Measured properties

When NaBH4 (298 K) is measured, the standard entropy is 25 cal/(mol K).
When Pb (298 K) is measured, the standard entropy is 16 cal/(mol K).
Researchers measured SiC (298 K) and found that its standard entropy is 3.9 cal/(mol K).
Researchers measured BaSi2O5 (298 K) and found that its standard entropy is 37 cal/(mol K).